Experiments find that Ag (specific gravity relative to water) has a density of 10.53 g/cm³. Experiments find that Nd2Hf2O7 has a density of 8.38 g/cm³. Experiments find that Fe3N (hexagonal) has a density of 7.36 g/cm³. Experiments find that Mn7Zn4(AsO4)2(SiO4)2(OH)8 (Cmce, kolicite, measured specific gravity) has a density of 4.17 g/cm³.